Values from experiment

compound	Schottky barrier for electrons (experimental) [meV]
WSe2 (monolayer, flat-band, approximate, back-gated transistor contact, with Ni)	70
GaN (film, n-type, annealed at 230 C, average of over 10 samples, with Ti)	447
MoS2 (multilayer flake transistor contacts, n-type, with Ni)	150
Si (n-type, with Pd2Si)	730
MoS2 (few-layer, n-type, at flatband voltage, approximate, with Pt)	230
Si (n-type, with PtSi)	880